Consider Zn3Pb3TeP2O14, which has a band gap of around 4.9 eV.

Another example is CsCdInTe3, with a band gap of approximately 1.78 eV.